Reported measurements

Q: What density has been measured for Mg (298 K)?
A: 1.748 g/cm³.

Task: give the experimental result for Au (film, electroless deposit).
Answer: density 19.3 g/cm³